{"formula": "SrCaFe1.5Mn0.5O5 (brownmillerite, Gy-type at low temperature)", "source": "measured", "magnetic order": "antiferromagnetic"}